Values from experiment

## SmCo12B6
Lab-measured results
magnetic order: ferromagnetic

## Fe0.7Mn0.3 (fcc)
Lab-measured results
magnetic order: antiferromagnetic

## TlCoSe2
Lab-measured results
magnetic order: ferrimagnetic

## C6Eu (stage-1 graphite intercalation compound, triangular in-plane spin arrangement, zero field)
Lab-measured results
magnetic order: antiferromagnetic